Measured properties

Ag0.989Tl0.011 (polycrystal, for Ag, 913 to 1073 K) was studied experimentally, and its diffusion prefactor D0 equals 0.42 cm²/s. Th (β, for N, 1713 to 1988 K) was studied experimentally, and its diffusion prefactor D0 equals 0.0032 cm²/s. Ni (chemical diffusion, for H, 673 to 1273 K) was studied experimentally, and its diffusion prefactor D0 equals 0.007 cm²/s. SiC (4He, for He) was studied experimentally, and its diffusion prefactor D0 equals 1.38e-10 cm²/s. Si (vacancy mechanism contribution, for Si) was studied experimentally, and its diffusion prefactor D0 equals 0.92 cm²/s. As measured, Cu0.92Al0.08 (for Al, 973 to 1173 K) is found to have a diffusion prefactor D0 of 0.056 cm²/s. As measured, V (for Co, 1298 to 2126 K) is found to have a diffusion prefactor D0 of 1.1 cm²/s. TiO2 (P42/mnm, rutile, doped with 0.08 mol% Cr2O3, about 5 kPa oxygen, for O, along c) was studied experimentally, and its diffusion prefactor D0 equals 0.00028 cm²/s. As measured, Tl (hcp, for Ag, along c, 388 to 493 K) is found to have a diffusion prefactor D0 of 0.027 cm²/s. KCl (Fm-3m, NaCl type, for Cl, 833 to 1023 K) was studied experimentally, and its diffusion prefactor D0 equals 61 cm²/s. Fe (Fm-3m, γ, for Ni) was studied experimentally, and its diffusion prefactor D0 equals 0.34 cm²/s. As measured, Mn0.133Ti0.867 (polycrystal, for Ti, 1073 to 1623 K) is found to have a diffusion prefactor D0 of 0.021 cm²/s.